[experimental] SiC (ceramic, α, sintered, Carborundum, 298 K): Poisson's ratio = 0.16
[experimental] GaAs (stress along [010], transverse strain along [001], along [010], 300 K): Poisson's ratio = 0.312
[experimental] Cr (polycrystal, bcc): Poisson's ratio = 0.213
[experimental] SiC (ceramic, β, pressureless-sintered dense commercial ceramic): Poisson's ratio = 0.13
[experimental] CaCO3 (R-3c, calcite, Hill average of single-crystal stiffnesses, 298 K): Poisson's ratio = 0.314
[experimental] UO2 (ceramic, typical ceramic): Poisson's ratio = 0.3
[experimental] Cu (polycrystal, hot-rolled): Poisson's ratio = 0.33
[experimental] Y3Al5O12 (Ia-3d, garnet): Poisson's ratio = 0.25
[experimental] Tm (hcp): Poisson's ratio = 0.213
[experimental] SiC (ceramic, hot-pressed, 298 K): Poisson's ratio = 0.18
[experimental] Ir: Poisson's ratio = 0.246
[experimental] Pt0.678Rh0.322 (20 wt% Rh, 1073 K): Poisson's ratio = 0.359